Laboratory data

formula	unit cell (experimental)
Mg17Ce2 (P63/mmc, Ni17Th2 type, possibly Mg-rich of stoichiometry)	a = 10.33 Å, c = 10.25 Å
SiO2 (α-cristobalite)	a = 4.973 Å, c = 6.927 Å
Ba2Sm8Si6O26 (apatite)	a = 9.62 Å, c = 7.06 Å
Cs2NaFeF6 (R-3m, Cs2NaCrF6 type)	a = 6.267 Å, c = 30.48 Å
Zn3As2 (D5_9)	a = 8.34 Å, c = 11.78 Å
Li1.4Ni0.3Mn0.7O2.4 (R-3m, powder, α-NaFeO2 type, indexed on hexagonal α-NaFeO2 cell, weak superlattice peaks ignored)	a = 2.866 Å, c = 14.27 Å
Ti (Im-3m, β (bcc))	a = 3.3 Å
SiF4 (I-43m, 128 K)	a = 5.41 Å
YBa2Cu3O7 (powder, orthorhombic)	a = 3.822 Å, b = 3.892 Å, c = 11.674 Å
Cu0.375TiS2 (P-3m1)	a = 3.415 Å, c = 5.855 Å
Al9N7O3 (27R)	c = 72.171 Å
LiEu0.5Gd0.5(WO4)2 (I41/a, powder, scheelite, 298 K)	a = 5.204 Å, c = 11.269 Å
Ca9.868P5.586O26.35H4.006 (hydroxyapatite)	a = 9.439 Å, c = 6.886 Å
Cs3MnBr5 (I4/mcm, powder, Cs3CoCl5 type)	a = 9.596 Å, c = 15.57 Å
Sr2MgOsO6 (I4/m, rock-salt-ordered double perovskite)	a = 5.561 Å, c = 7.921 Å
HgIn2Te4 (defect chalcopyrite, structure assignment uncertain, 298 K)	a = 6.186 Å, c = 12.37 Å
CsZnDyTe3 (orthorhombic, 153 K)	a = 4.384 Å, b = 16.709 Å, c = 11.619 Å
Fe3Si (cubic)	a = 5.65 Å
LiI (Fm-3m, NaCl structure, 298 K)	a = 6.012 Å
YPO4 (I41/amd, zircon type)	a = 6.894 Å, c = 6.052 Å
K2Se (Fm-3m, antifluorite)	a = 7.676 Å
Sr2FeCoO6 (I4/m, double perovskite)	a = 5.461 Å, c = 7.711 Å
Pb10(SO4)3(SiO4)3F2 (P63/m, apatite)	a = 9.89 Å, c = 7.424 Å
Lu6Fe23 (Fm-3m, Th6Mn23 type)	a = 11.95 Å
Li2Mg(NH)2 (Fm-3m, γ, face-centred cubic, 773 K)	a = 5.099 Å
Sr(Cd0.33Nb0.67)O3 (perovskite)	a = 4.089 Å
Li3GaN2 (cubic)	a = 9.605 Å
NaReO4 (I41/a, tetragonal)	a = 5.373 Å, c = 11.763 Å
BaFe10Al2O19 (powder, M-type hexaferrite)	a = 5.847 Å, c = 23.01 Å
Al3Si2O7(OH)3 (piezotite)	a = 7.287 Å, b = 7.72 Å, c = 9.729 Å
LaBi (Fm-3m, NaCl type)	a = 6.565 Å
SnO2 (P42/mnm, cassiterite)	a = 4.738 Å, c = 3.187 Å